Experimental results

composition & method & magnetic order \\
\hline
Fe80P13C7 (amorphous) & experiment & ferromagnetic \\
CrFe2Se4 & experiment & ferrimagnetic \\